Experimental results

[lab-measured] (IO)2SO4 (monoclinic, 100 K): monoclinic angle β = 125.17 °
[lab-measured] Na5Zr2F13 (monoclinic, low-temperature form): monoclinic angle β = 97.7 °
[lab-measured] Sm2(SO4)3(H2O)8: monoclinic angle β = 102.22 °
[lab-measured] Ti3O5 (high-temperature monoclinic (anosovite-like), 393 K): monoclinic angle β = 91 °
[lab-measured] Bi4Ti3O12 (B1a1 setting, twinned crystal): monoclinic angle β = 90 °
[lab-measured] TiNi (monoclinic martensite): monoclinic angle β = 96.8 °
[lab-measured] Ba2Si3O8 (monoclinic): monoclinic angle β = 93.537 °
[lab-measured] K0.5Na0.5AlSi3O8 (powder, high-temperature monoclinic alkali feldspar, synthetic): monoclinic angle β = 116.1 °
[lab-measured] La2CaB10O19: monoclinic angle β = 91.4 °
[lab-measured] Cd0.66Mn2.34Fe(PO4)3 (alluaudite, 293 K): monoclinic angle β = 115.2 °
[lab-measured] Pd6PH0.39 (Pd6P type, at 800 kPa gas pressure): monoclinic angle β = 110.43 °
[lab-measured] (NH4)Al1.85Fe1.15(PO4)3(H2O)2 (monoclinic): monoclinic angle β = 108.82 °